{"formula": "CaSO4(H2O)2 (gypsum, 298 K)", "source": "experimental", "elastic constant C23 [GPa]": 32}
{"formula": "Mg2SiO4 (wadsleyite (β))", "source": "experimental", "elastic constant C23 [GPa]": 105.14}
{"formula": "FeSO4(H2O)7 (monoclinic, 298 K)", "source": "experimental", "elastic constant C23 [GPa]": 17.2}
{"formula": "Si (axes 1 and 2 rotated 45 deg about cubic axis 3)", "source": "experimental", "elastic constant C23 [GPa]": 63.9}
{"formula": "Fe2SiO4 (300 K)", "source": "experimental", "elastic constant C23 [GPa]": 97.9}
{"formula": "La2CuO4 (298 K)", "source": "experimental", "elastic constant C23 [GPa]": 73.1}
{"formula": "Mg1.8Fe0.2SiO4 (olivine, isothermal, 298 K)", "source": "experimental", "elastic constant C23 [GPa]": 74.8}
{"formula": "La2CuO4 (orthorhombic, axis 3 normal to Cu-O planes; in-plane axes 1 and 2 not distinguished, 297 K)", "source": "experimental", "elastic constant C23 [GPa]": 73.1}